As measured, S (orthorhombic native sulfur) is found to have a density of 2.07 g/cm³.

As measured, Fe2O3 (hematite) is found to have a density of 5.3 g/cm³.

Ce0.9Gd0.1O1.95 (powder, supplier's value) was studied experimentally, and its density equals 7.22 g/cm³.

Fe0.943O (298 K) was studied experimentally, and its density equals 5.708 g/cm³.

As measured, Si3N4 (ceramic, sintered, typical value) is found to have a density of 3.19 g/cm³.

As measured, CaMoO4 (I41/a, powellite (scheelite type), X-ray density, 298 K) is found to have a density of 4.256 g/cm³.

Mn3(PO4)2(OH)2(H2O)4 (P21, bermanite) was studied experimentally, and its density equals 2.84 g/cm³.

Cd(BO2)2(H2O) was studied experimentally, and its density equals 3.76 g/cm³.

CuNdPbS3 (calculated from lattice parameters) was studied experimentally, and its density equals 5.96 g/cm³.

ZnTe (zinc blende) was studied experimentally, and its density equals 5.54 g/cm³.

As measured, Y2FeSbO7 (Fd-3m, powder, pyrochlore) is found to have a density of 5.811 g/cm³.

As measured, SiC (ceramic, porosity 0 to 5%) is found to have a density of 3.22 g/cm³.

Pb4(S2O3)O2(OH)2 (sidpietersite, triclinic, calculated from X-ray cell) was studied experimentally, and its density equals 6.765 g/cm³.

As measured, PrH2.84 is found to have a density of 5.56 g/cm³.

As measured, Er2S3 is found to have a density of 6.21 g/cm³.

CrF3 was studied experimentally, and its density equals 3.78 g/cm³.

Bi12SiO20 (I23, cubic) was studied experimentally, and its density equals 9.21 g/cm³.

Ca4MgAl4(PO4)6(OH)4(H2O)12 (C2/c, montgomeryite, natural mineral, Fairfield, Utah) was studied experimentally, and its density equals 2.53 g/cm³.

As measured, Al3(OH)3(PO4)2(H2O)5 (wavellite, 298 K) is found to have a density of 2.36 g/cm³.

Cu2MnGeS4 (orthorhombic) was studied experimentally, and its density equals 4.087 g/cm³.

As measured, KCl (cubic, 240 K) is found to have a density of 1.9987 g/cm³.

Ni3Pb2S2 (rhombohedral (shandite), mineral, calculated from X-ray cell) was studied experimentally, and its density equals 8.86 g/cm³.

As measured, Cr3Si (cubic) is found to have a density of 6.52 g/cm³.

As measured, Al2SiO5 (P-1, kyanite, X-ray density) is found to have a density of 3.666 g/cm³.

As measured, PbCuAl2(SO4)2(OH)6 (R-3m, osarizawaite) is found to have a density of 4.2 g/cm³.

C (Fd-3m, diamond, natural mineral, given as specific gravity) was studied experimentally, and its density equals 3.51 g/cm³.

Dy2S3 (γ) was studied experimentally, and its density equals 6.48 g/cm³.

As measured, NbB (orthorhombic) is found to have a density of 7.5 g/cm³.

As measured, Nd3S4 is found to have a density of 5.91 g/cm³.

As measured, Na2SO4 (thenardite) is found to have a density of 2.673 g/cm³.

Ir was studied experimentally, and its density equals 22.82 g/cm³.

As measured, CaAl2Si7O18(H2O)6 (heulandite, printed as specific gravity) is found to have a density of 2.15 g/cm³.